Reported measurements

Fe (polycrystal, isotropic, unbounded solid, 293 K) by measurement -> transverse speed of sound 3240 m/s
Zn by measurement -> transverse speed of sound 2290 m/s
Be (polycrystal, hcp) by measurement -> transverse speed of sound 8342 m/s
H2O (P63/mmc, ice Ih, 77 K) by measurement -> transverse speed of sound 2100 m/s
Pb (Fm-3m, fcc, 293 K) by measurement -> transverse speed of sound 710 m/s
Ge (polarised along [001], along [100], 298 K) by measurement -> transverse speed of sound 3540 m/s
Mo (Im-3m, bcc) by measurement -> transverse speed of sound 3350 m/s
KBr (polarised along [1-10], along [110]) by measurement -> transverse speed of sound 2300 m/s
BeO (ceramic, 99.5% pure, density 2.86 g/cm3) by measurement -> transverse speed of sound 7059 m/s
InSb (along [100]) by measurement -> transverse speed of sound 2284 m/s
Al (approximate typical value, 298 K) by measurement -> transverse speed of sound 3100 m/s
Al2O3 (sapphire, polarized perpendicular to c, along a) by measurement -> transverse speed of sound 6670 m/s